compound, source, ferroelectric Curie temperature [°C]
PbMg0.2233Nb0.4467Ti0.33O3 (ceramic), experimental, 160
(Ba0.99Ca0.01)(Ti0.98Zr0.02)O3, experimental, 115
"NH4LiSO4 (Pna21, II, upper transition, phase II to I)", experimental, 186.5
"LiNbO3 (stoichiometric, doped with 270 wt ppm Fe)", experimental, 1198
NaNO2 (approximate), experimental, 160
Pb0.6Ba0.4Nb2O6 (ceramic), experimental, 290
Sr0.67Ba0.33Nb2O6, experimental, 67
BaTiO3 (cubic above this temperature), experimental, 120